Laboratory data

Q: What thermal conductivity has been measured for C (Fd-3m, diamond, type IIb, 273 K)?
A: 1510 W/(m K).

Q: What thermal conductivity has been measured for Ni (fcc, 293 K)?
A: 90.5 W/(m K).

Q: What thermal conductivity has been measured for TiS2 (lattice part, near-stoichiometric, along c, 300 K)?
A: 4.2 W/(m K).

Task: give the experimental result for Ni (99.9% pure, 1473 K).
Answer: thermal conductivity 69.2 W/(m K)

Task: give the experimental result for Cu (commercial-purity copper C11000, 298 K).
Answer: thermal conductivity 388 W/(m K)

Q: What thermal conductivity has been measured for ZrSiO4 (zircon, 373 K)?
A: 6.1 W/(m K).

Task: give the experimental result for Cu (commercial Cu-ETP grade).
Answer: thermal conductivity 385 W/(m K)

Q: What thermal conductivity has been measured for Cu (99.9% purity, 773 K)?
A: 358 W/(m K).

Q: What thermal conductivity has been measured for Si3N4 (ceramic)?
A: 90 W/(m K).

Q: What thermal conductivity has been measured for Pt (Fm-3m, fcc, 293 K)?
A: 69.5 W/(m K).

Task: give the experimental result for Ag (373 K).
Answer: thermal conductivity 411.9 W/(m K)

Task: give the experimental result for SiC (hexagonal α, in the basal plane, 298 K).
Answer: thermal conductivity 490 W/(m K)